Measured properties

compound	plasma energy (measured) [eV]
La0.7Ca0.3MnO3 (film, low temperature, ferromagnetic metallic phase, Drude fit, approximate)	1.6
Al (Drude parameter)	14.76
K (extrapolated from infrared, 300 K)	3.84
Ag (Drude fit with constant interband permittivity)	9.2
V (from infrared Drude fit)	5.29
Cu (Fm-3m, fcc)	7.39
GdP (Fm-3m, rocksalt, free-carrier part, interband transitions subtracted, 298 K)	1.53
Pd81Si19 (amorphous, glassy, Drude fit up to 0.65 eV, damping 0.75 eV)	7.3